## PuF3
Lab-measured results
melting point: 1700 K